Measured properties

In the laboratory, ZrW2O8 (cubic) shows a unit cell of a = 9.16 Å.
In the laboratory, TlHg(NO2)3 (Pm-3m, perovskite) shows a unit cell of a = 5.39 Å.
According to lab measurements, Mn2Au5 (Mn2Au5 type (mC14)) has a unit cell of a = 9.19 Å, b = 3.95 Å, c = 6.48 Å.
In the laboratory, LiAlH4 (monoclinic) shows a unit cell of b = 7.86 Å.
According to lab measurements, Nb4W7O31 (tetragonal) has a unit cell of a = 24.26 Å, c = 3.92 Å.
In the laboratory, Mg2Sn (antifluorite) shows a unit cell of a = 6.78 Å.
In the laboratory, YbFe4Sb12 (Im-3, filled skutterudite) shows a unit cell of a = 9.16 Å.
In the laboratory, LiMn1.5Zn0.5O4 (P213, powder, cation-ordered spinel, nominal composition) shows a unit cell of a = 8.18 Å.
In the laboratory, Ce0.83Ca0.17O1.83 (Fm-3m, powder, fluorite) shows a unit cell of a = 5.42 Å.
According to lab measurements, Hg3S2I2 (orthorhombic) has a unit cell of a = 9.78 Å, b = 18.68 Å, c = 9.43 Å.
In the laboratory, Th3N4 (powder, hexagonal) shows a unit cell of a = 3.87 Å, c = 27.39 Å.
According to lab measurements, PbZrO3 (orthorhombic) has a unit cell of a = 5.88 Å, b = 11.76 Å, c = 8.2 Å.
According to lab measurements, HoBa2Cu3O6.13 (tetragonal, annealed under vacuum at 450 C) has a unit cell of a = 3.86 Å, c = 11.79 Å.
According to lab measurements, RaCl2 has a unit cell of a = 8.06 Å, b = 9.71 Å, c = 4.9 Å.
According to lab measurements, SrRuO3 (GdFeO3 type orthorhombic perovskite) has a unit cell of a = 5.53 Å, b = 5.57 Å, c = 7.85 Å.
In the laboratory, TiN (cubic) shows a unit cell of a = 4.23 Å.